KCl | measured | Knoop hardness 7.2 kgf/mm²
SiO2 (normal to optical axis, 100 g load, in the basal plane) | measured | Knoop hardness 790 kgf/mm²
Al2O3 (R-3c, α (sapphire), in the basal plane) | measured | Knoop hardness 1525 kgf/mm²
InP | measured | Knoop hardness 520 kgf/mm²
SiC (ceramic, hot pressed, 2 kg load) | measured | Knoop hardness 1905 kgf/mm²
SiO2 (amorphous, 298 K) | measured | Knoop hardness 550 kgf/mm²
HfN (film, reactively evaporated on stainless steel at 550 C, 0.18 Pa) | measured | Knoop hardness 2325 kgf/mm²
MnS (Fm-3m, (100) face, NaCl type, along [100]) | measured | Knoop hardness 122 kgf/mm²
RbCl (Fm-3m, (100) face, NaCl structure, along [100]) | measured | Knoop hardness 9.1 kgf/mm²
BN (cubic, load 0.05 kgf) | measured | Knoop hardness 4700 kgf/mm²
ThO2 (ceramic, typical sintered ceramic) | measured | Knoop hardness 700 kgf/mm²
MoSi2 (100 g load) | measured | Knoop hardness 1257 kgf/mm²
SiC (ceramic, pressureless-sintered, commercial) | measured | Knoop hardness 2800 kgf/mm²
Si3N4 | measured | Knoop hardness 3480 kgf/mm²
TiC (face centered cubic, 773 K) | measured | Knoop hardness 1000 kgf/mm²
SiO2 (amorphous, 200 g load, 298 K) | measured | Knoop hardness 461 kgf/mm²
Cu (298 K) | measured | Knoop hardness 40 kgf/mm²
C (Fd-3m, diamond) | measured | Knoop hardness 8800 kgf/mm²
SiB6 | measured | Knoop hardness 2300 kgf/mm²
ZnS (polycrystal, chemical vapour deposited) | measured | Knoop hardness 250 kgf/mm²
B (100 g load) | measured | Knoop hardness 2410 kgf/mm²
Y3Al5O12 (Ia-3d, garnet) | measured | Knoop hardness 1250 kgf/mm²
SiC (ceramic, approximate, 298 K) | measured | Knoop hardness 2500 kgf/mm²
B4C | measured | Knoop hardness 3200 kgf/mm²